Laboratory data

Q: What band gap has been measured for AlAs?
A: 2.1 eV.

Q: What band gap has been measured for Si (diamond structure, indirect, 298 K)?
A: 1.1 eV.

Q: What band gap has been measured for ZnTe (F-43m, zinc blende, 300 K)?
A: 2.4 eV.

Q: What band gap has been measured for CrCl3 (monolayer, MBE-grown monolayer, scanning tunnelling spectroscopy)?
A: 1.6 eV.